Experimental results

formula, source, unit cell
P3N3Cl6, experimental, "a = 14.15 Å, b = 6.2 Å, c = 13.07 Å"
CsO2 (tetragonal), experimental, a = 6.293 Å